Values from experiment

composition & method & hyperfine field [T] \\
\hline
GdCo2 (dilute Cd impurity probe on Gd site, for Cd) & experiment & 21.8 \\
Lu2Fe14B (mean over Fe sites, for Fe, 4.2 K) & experiment & 31 \\